formula	refractive index (measured)
Ca2Mg5Si8O22(OH)2 (at 589 nm, tremolite, natural asbestos fibres, slightly impure, greatest principal value)	1.63
ZnS (polycrystal, at 600 nm, CVD standard grade, mixed cubic and hexagonal)	2.36
MgF2 (film, evaporated on hot substrate, visible region)	1.38
(NH4)2Ni(SO4)2(H2O)6 (at 589 nm, monoclinic, greatest principal value)	1.508
KAlOCO3(H2O) (at 589 nm, least principal value)	1.502
Ag3SbS3 (at 5300 nm, pyrargyrite, in the basal plane)	2.758
ZnO (at 589 nm)	1.99
CaF2 (at 589 nm, fluorspar)	1.43
AlP (near band-gap wavelength)	3.03
BaAl2Si2O8 (C2/c, at 589 nm, celsian, synthetic end member, greatest principal value)	1.6
LiNbO3 (at 600 nm, along c)	2.2082
CdSe (at 3390 nm, hexagonal 6mm, in the basal plane)	2.452